Laboratory data

Experiments find that NiF2 (weak ferromagnet) has a Néel temperature of 73 K.
Experiments find that Ho0.9Tb0.1 (onset of helical order) has a Néel temperature of 144 K.
Experiments find that (Mn0.9925Fe0.0075)2O3 (approximate value) has a Néel temperature of 80 K.
Experiment gives CoS1.4Se0.6 a Néel temperature of 90 K.
Experiments find that NpAs (Fm-3m) has a Néel temperature of 177 K.
Experiment gives GdNi2Si2 a Néel temperature of 15 K.
Experiments find that CeCu5Au has a Néel temperature of 2.3 K.
Experiments find that TlMnF4(H2O) (powder, approximate, susceptibility peak) has a Néel temperature of 8 K.
Experiment gives La2CuO3.97 (approximate, oxygen vacancy 0.03) a Néel temperature of 290 K.
Experiments find that Ce (hexagonal) has a Néel temperature of 12.5 K.
Experiments find that MnCl2(H2O)4 has a Néel temperature of 1.68 K.
Experiments find that SrFeO3 (powder, helical spin structure) has a Néel temperature of 134 K.
Experiments find that Cr0.9876V0.0124 has a Néel temperature of 199 K.
Experiment gives ZnV2O4 (I41/amd, tetragonally distorted spinel) a Néel temperature of 40 K.
Experiments find that LaMnO3 has a Néel temperature of 145 K.
Experiment gives CeRh2Si2 (zero pressure) a Néel temperature of 36 K.